Reported measurements

## Al6Si2O13 (ceramic, mullite)
Lab-measured results
Young's modulus: 230 GPa

## SiC (ceramic)
Lab-measured results
Young's modulus: 435 GPa

## Al2O3 (sapphire, (10-10) cleavage)
Lab-measured results
Young's modulus: 400 GPa

## Au (bulk)
Lab-measured results
Young's modulus: 82 GPa